Experimental results

According to lab measurements, Pt (1573 K) has a mean surface energy of 2.2 J/m².